Au (extrapolated to 0 K, calorimetric, 0 K) by measurement -> Debye temperature 164.6 K